Measured properties

- LiNbO3 (wavelength not stated explicitly, in the basal plane): refractive index (experimental) 2.3
- SiO2 (amorphous, at 550 nm, fused silica): refractive index (experimental) 1.5
- ThO2 (film, at 2000 nm, electron-beam evaporated): refractive index (experimental) 1.8
- ZnSe (at 4500 nm, cubic): refractive index (experimental) 2.4